Experimental results

By experiment, one obtains for Al2O3 (ceramic, sintered) a thermal conductivity of 35.6 W/(m K).
Measurements on Cd (173.15 K) yield a thermal conductivity of 96.529 W/(m K).
Measurements on Cd84Yb16 (icosahedral quasicrystal, 298 K) yield a thermal conductivity of 9.4 W/(m K).
Measurements on C (polycrystal, graphite, corrected to zero porosity, 673 K) yield a thermal conductivity of 112 W/(m K).
Measurements on Be (573 K) yield a thermal conductivity of 134 W/(m K).
Measurements on Y2O3 (500 K) yield a thermal conductivity of 6.4 W/(m K).
By experiment, one obtains for Ti (373 K) a thermal conductivity of 20.8 W/(m K).
By experiment, one obtains for Bi2Te3 (2.3e+19 carriers per cm³, n-type, in the basal plane, 300 K) a thermal conductivity of 2 W/(m K).
Measurements on Al2O3 (773 K) yield a thermal conductivity of 10.9 W/(m K).
By experiment, one obtains for PuO2 (973 K) a thermal conductivity of 2.72 W/(m K).
Measurements on BeO yield a thermal conductivity of 294 W/(m K).
Measurements on Pt (fcc, 298 K) yield a thermal conductivity of 71.6 W/(m K).
By experiment, one obtains for Sb (polycrystal, 600 K) a thermal conductivity of 18 W/(m K).
Measurements on V (298 K) yield a thermal conductivity of 33 W/(m K).
By experiment, one obtains for Fe2O3 (298 K) a thermal conductivity of 7 W/(m K).
By experiment, one obtains for W (2000 K) a thermal conductivity of 103 W/(m K).
Measurements on V (573 K) yield a thermal conductivity of 34 W/(m K).
Measurements on NaCl (rock-salt, 373 K) yield a thermal conductivity of 4.85 W/(m K).
Measurements on Al2O3 (ceramic, 99.5% Al2O3 substrate, 673 K) yield a thermal conductivity of 12.6 W/(m K).
Measurements on Pb (commercially pure, 373 K) yield a thermal conductivity of 34.3 W/(m K).
By experiment, one obtains for Si3N4 (polycrystal, crystalline CVD material, 298 K) a thermal conductivity of 58 W/(m K).
By experiment, one obtains for MgO (ceramic, 298 K) a thermal conductivity of 38 W/(m K).
By experiment, one obtains for BeO (ceramic, 94% dense) a thermal conductivity of 265 W/(m K).
Measurements on ThO2 (366 K) yield a thermal conductivity of 12.6 W/(m K).
By experiment, one obtains for YCa4O(BO3)3 (along c, 373 K) a thermal conductivity of 2.17 W/(m K).
Measurements on Al2O3 (ceramic, 99.9% pure, 373 K) yield a thermal conductivity of 23 W/(m K).
Measurements on Nb4AlC3 (P63/mmc, ceramic, Ti4AlN3 type, total, from linear fit to data, 1500 K) yield a thermal conductivity of 21.2 W/(m K).
Measurements on Ag (298 K) yield a thermal conductivity of 413 W/(m K).
By experiment, one obtains for CaF2 (345 K) a thermal conductivity of 8.5 W/(m K).
By experiment, one obtains for ThO2 (ceramic, typical insulator ceramic) a thermal conductivity of 13.8 W/(m K).
By experiment, one obtains for Al2O3 (ceramic, 1273 K) a thermal conductivity of 5.8 W/(m K).
By experiment, one obtains for Fe (293 K) a thermal conductivity of 73.3 W/(m K).